Values from experiment

When KMn0.94Ni0.06F3 is measured, the Néel temperature is 95.5 K.